Task: give the experimental result for NiCO3 (298.15 K).
Answer: formation enthalpy -694 kJ/mol

Task: give the experimental result for SrBr2(NH3).
Answer: formation enthalpy -831 kJ/mol

Q: What formation enthalpy has been measured for SnO (298 K)?
A: -286 kJ/mol.

Task: give the experimental result for Sm(NO3)3(H2O)4 (tetrahydrate).
Answer: formation enthalpy -2470 kJ/mol

Q: What formation enthalpy has been measured for ZrBr3?
A: -636 kJ/mol.

Task: give the experimental result for Cu0.6Tl4.4Te3 (298 K).
Answer: formation enthalpy -208 kJ/mol

Task: give the experimental result for Cu2S.
Answer: formation enthalpy -85 kJ/mol

Task: give the experimental result for MgO (periclase, 298 K).
Answer: formation enthalpy -602 kJ/mol

Q: What formation enthalpy has been measured for CaSO4(H2O)0.5 (β, fine-crystalline, 298 K)?
A: -1570 kJ/mol.

Task: give the experimental result for CrO3 (Ama2, 298 K).
Answer: formation enthalpy -594 kJ/mol

Task: give the experimental result for NaClO3.
Answer: formation enthalpy -358 kJ/mol

Task: give the experimental result for Cr2O3 (298 K).
Answer: formation enthalpy -1130 kJ/mol

Task: give the experimental result for Fe(NO3)3(H2O)9.
Answer: formation enthalpy -3280 kJ/mol

Task: give the experimental result for Na3VO4.
Answer: formation enthalpy -1760 kJ/mol

Q: What formation enthalpy has been measured for SnSe2 (298 K)?
A: -125 kJ/mol.

Task: give the experimental result for CaS (298 K).
Answer: formation enthalpy -476 kJ/mol

Q: What formation enthalpy has been measured for TlCl3(H2O)4 (298.15 K)?
A: -1500 kJ/mol.

Q: What formation enthalpy has been measured for Rb2PbCl6 (298 K)?
A: -1290 kJ/mol.

Q: What formation enthalpy has been measured for CuCN (monoclinic)?
A: 98 kJ/mol.

Q: What formation enthalpy has been measured for ScAl2?
A: -142 kJ/mol.

Task: give the experimental result for CaH2 (298 K).
Answer: formation enthalpy -188 kJ/mol

Q: What formation enthalpy has been measured for FeCO3 (R-3c, siderite, 298 K)?
A: -748 kJ/mol.

Task: give the experimental result for ScF3 (298 K).
Answer: formation enthalpy -1650 kJ/mol

Q: What formation enthalpy has been measured for HgSe (298 K)?
A: -60 kJ/mol.